Researchers measured Cu0.676Zn0.324 and found that its thermal conductivity is 108 W/(m K).
When Si3N4 is measured, the thermal conductivity is 19 W/(m K).
Researchers measured CaCO3 (R-3c, calcite, in the basal plane, 303 K) and found that its thermal conductivity is 3.5 W/(m K).
When Ag (99.9% pure, 293 K) is measured, the thermal conductivity is 407 W/(m K).